composition & method & ordered moment [μB] \\
\hline
HoCrO3 (orthorhombic perovskite, for Cr) & experiment & 2.9 \\
MnS (Fm-3m, α, halite, for Mn) & experiment & 4.54 \\
La0.968Mn0.968O3 (for Mn) & experiment & 2.86 \\
NdNi4B (orthorhombic, Ni assumed non-magnetic, for Nd) & experiment & 3.1 \\
TbRu2Si2 (for Tb) & experiment & 8.77 \\
HoCrO3 (canted structure, for Cr) & experiment & 2.94 \\
TbMn2Ge2 (for Mn) & experiment & 1.7 \\
USbSe (P4/nmm, ZrSiS type, for U) & experiment & 1.5 \\
HoNi4B (Ni i site, for Ni, 1.6 K) & experiment & 0.2 \\
Ni3Mn (Pm-3m, ordered Cu3Au structure, ordered sample, possibly slightly disordered, for Mn) & experiment & 3.18 \\
Fe0.1Ni0.9 (polycrystal, disordered, for Ni, 298 K) & experiment & 0.64 \\
HoNi2B2C (staggered ordered moment, for Ho, in the basal plane) & experiment & 8.6 \\
Cr5S6 (P-31c, Cr III site, for Cr, 4.2 K) & experiment & 2.78 \\
Mn3O4 (I41/amd, hausmannite, octahedral B site, for Mn, 4.7 K) & experiment & 3.64 \\
DyVO4 (for Dy, 1.5 K) & experiment & 8.6 \\
NpSb2 (Cmce, LaSb2 type, for Np) & experiment & 1.9 \\
YCo2Fe2B (2c site, for Fe, 300 K) & experiment & 2 \\
Er2Fe14BH2.58 (P42/mnm, 16k1 site, for Fe, 25 K) & experiment & 2.75 \\
URu2Si2 (approximate; sample-average moment, for U) & experiment & 0.03 \\
CePd2Si2 (for Ce, 4.2 K) & experiment & 0.66 \\
RbCoF3 (for Co, 4.2 K) & experiment & 3 \\
NiTiO3 (R-3, ilmenite, for Ni) & experiment & 2.25 \\
NdCo2Ge2 (for Nd) & experiment & 3.2 \\
ErVO3 (Pnma, for Er, 4.2 K) & experiment & 4.25 \\
Mn3O4 (I41/amd, hausmannite, tetrahedral A site, for Mn, 4.7 K) & experiment & 4.34 \\
HoN (Fm-3m, rock salt, for Ho) & experiment & 8.9 \\
NdCrO3 (for Nd, 4.2 K) & experiment & 1.93 \\
Fe3Si (Fm-3m, DO3, D site, 8 nearest Fe neighbours, for Fe) & experiment & 2.23 \\
Mn3Si (Fm-3m, DO3, A,C site, for Mn) & experiment & 0.19 \\
Ho2Fe14BH3.1 (4f site, R13, for Ho, 20 K) & experiment & 10.2 \\
UOS (tetragonal, for U) & experiment & 1.9 \\
Mn (I-43m, α, site IV, noncollinear structure, for Mn) & experiment & 0.25 \\